- MgTe (approximate value): band gap (lab-measured) 3.5 eV
- BaTa2O6 (hexagonal): band gap (lab-measured) 4.0 eV
- CuGa0.25In0.75Se2 (I-42d, chalcopyrite): band gap (lab-measured) 1.1 eV
- Be0.08Mg0.52Zn0.40O (film): band gap (lab-measured) 5.1 eV
- Nb2O5: band gap (lab-measured) 3.5 eV
- ZnGeAs2 (I-42d, chalcopyrite, conduction minimum at Gamma): band gap (lab-measured) 1.1 eV
- ZnTe (F-43m, zinc blende): band gap (lab-measured) 2.4 eV
- SiC (P63mc, 6H, indirect, polarisation average, 298 K): band gap (lab-measured) 2.9 eV
- LaTiO3 (perovskite, Mott insulator): band gap (lab-measured) 0.2 eV
- ZnIn2S4 (cathodoluminescence, 80 K): band gap (lab-measured) 3.0 eV
- Be0.44Zn0.56O (P63mc, film, wurtzite): band gap (lab-measured) 4.6 eV
- Cu2GeSe3 (tetragonal, photoconductivity, 77 K): band gap (lab-measured) 0.8 eV
- Ru2Ge3 (orthorhombic, resistivity vs temperature): band gap (lab-measured) 0.5 eV
- Ga2S3 (P63mc, β, hexagonal): band gap (lab-measured) 2.8 eV
- AgCl: band gap (lab-measured) 3.3 eV
- PbTe (Fm-3m, altaite, direct, at L point): band gap (lab-measured) 0.3 eV
- AlAs (F-43m, zincblende, indirect, 300 K): band gap (lab-measured) 2.1 eV
- GaAs (extrapolated to 0 K from fit of gap against temperature, 0 K): band gap (lab-measured) 1.5 eV
- PbTe (rock salt, direct, 300 K): band gap (lab-measured) 0.3 eV
- GaAs (F-43m, zincblende, 300 K): band gap (lab-measured) 1.4 eV
- CuI (γ, cubic, direct, at low temperature): band gap (lab-measured) 3.1 eV
- CuCl (zincblende, direct, T up to about 10 K, 10 K): band gap (lab-measured) 3.4 eV
- Sb2S3 (film, indirect, polycrystalline film, extrapolated from square root of quantum yield, photocurrent action spectrum): band gap (lab-measured) 1.6 eV
- SiC (α, indirect, approximate): band gap (lab-measured) 2.9 eV
- Sr14GaAs11: band gap (lab-measured) 1.4 eV
- GaAs (approximate value): band gap (lab-measured) 1.4 eV
- Si (zero-temperature limit, 0 K): band gap (lab-measured) 1.2 eV
- SiC (4H): band gap (lab-measured) 3.3 eV
- InAs (approximate, 298 K): band gap (lab-measured) 0.3 eV
- Cd4SiSe6 (monoclinic): band gap (lab-measured) 1.9 eV
- GeSbBiTe4: band gap (lab-measured) 0.2 eV
- Ta2O5 (crystalline counterpart of passive film): band gap (lab-measured) 3.9 eV